Measured properties

compound & method & formation enthalpy [kcal/mol] \\
\hline
Li2C2 & experiment & -11.3 \\